Measured properties

| compound | thermal conductivity [W/(m K)], measured |
|---|---|
| Al2O3 (R-3c, α (sapphire), along c, 1000 K) | 10 |
| Mg0.78Fe0.22SiO3 (bronzite, natural, 298 K) | 4.2 |